{"formula": "PbFe0.29Ni0.1267Nb0.5433Ti0.04O3 (ceramic, perovskite, relaxor, diffuse transition)", "source": "lab-measured", "ferroelectric Curie temperature [°C]": 29}
{"formula": "Gd2(MoO4)3 (improper ferroelectric, first-order transition)", "source": "lab-measured", "ferroelectric Curie temperature [°C]": 159}
{"formula": "Ba0.7Sr0.3TiO3 (from permittivity maximum)", "source": "lab-measured", "ferroelectric Curie temperature [°C]": 32}
{"formula": "(Na0.5Bi0.5)0.95Ba0.05TiO3 (R3m, rhombohedral perovskite)", "source": "lab-measured", "ferroelectric Curie temperature [°C]": 290}
{"formula": "Bi2TaO5F (Aurivillius (m = 1))", "source": "lab-measured", "ferroelectric Curie temperature [°C]": 10}
{"formula": "BaBi4Ti4O15 (ceramic, orthorhombic Aurivillius, approximate, diffuse transition, relaxor)", "source": "lab-measured", "ferroelectric Curie temperature [°C]": 410}
{"formula": "K0.475Na0.475Li0.05Nb0.95Ta0.05O3 (ceramic)", "source": "lab-measured", "ferroelectric Curie temperature [°C]": 430}
{"formula": "GeTe", "source": "lab-measured", "ferroelectric Curie temperature [°C]": 354}
{"formula": "KNbO3 (on cooling at 1 K/min)", "source": "lab-measured", "ferroelectric Curie temperature [°C]": 410}
{"formula": "Bi3.3Nd0.7Ti3O12 (ceramic, sintered at 1050 C)", "source": "lab-measured", "ferroelectric Curie temperature [°C]": 600}
{"formula": "Ba0.5Sr0.5Nb2O6 (tetragonal tungsten bronze)", "source": "lab-measured", "ferroelectric Curie temperature [°C]": 130}
{"formula": "Ba0.85Ca0.15Zr0.1Ti0.9O3 (ceramic)", "source": "lab-measured", "ferroelectric Curie temperature [°C]": 93}